Experiment gives CdI2 (P63mc) a density of 5.7 g/cm³. Experiments find that NbC (NaCl type) has a density of 7.8 g/cm³. Experiments find that GdCl3(H2O)6 (273 K) has a density of 2.4 g/cm³. Experiment gives B(OH)3 (sassolite) a density of 1.5 g/cm³. Experiments find that Th (cubic, 298 K) has a density of 12 g/cm³. Experiment gives KAlGe3O8 (Pnma, paracelsian type) a density of 3.3 g/cm³. Experiment gives Ca3Al2O6 (cubic, β form) a density of 3 g/cm³. Experiments find that Na2Cu(CO3)2(H2O)3 (P21/c, chalconatronite) has a density of 2.3 g/cm³.